Reported measurements

compound, source, bond length [Å]
"Cs2(UO2)Cl4 (mean of 3 O, for Cs-O)", measured, 3.82
"ZrSe3 (P21/m, ZrSe3 type, variant A, chalcogen-chalcogen pair, for Se-Se)", measured, 2.344
"TiO2 (Pbca, brookite, Ti-O(Ia) bond, for Ti-O, 553 K)", measured, 1.989
"CrO2 (rutile type, the four equal bonds of the octahedron, for Cr-O)", measured, 1.911
"RuO4 (mean within the tetrahedral molecule in the molecular crystal, for Ru-O)", measured, 1.698
"LiH3(SeO3)2 (Pc, O(5)-H(2), for O-H, 298 K)", measured, 1.141
"B4C (hR15, for B-C)", measured, 1.64
"KH2AsO4 (disordered half-hydrogen model, for O-H)", measured, 1.06
"K2AlF5 (Pbcn, K2AlF5-2, terminal F(4), for Al-F, 293 K)", measured, 1.785
"Lu (P63/mmc, α, hcp (Mg type), mean over the 12 near neighbours, for Lu-Lu, 298 K)", measured, 3.47
"Al9Mn3Si (P63/mmc, β (hP26), for Mn-Si)", measured, 2.49
"MnI2 (P-3m1, CdI2 type, for Mn-I)", measured, 2.96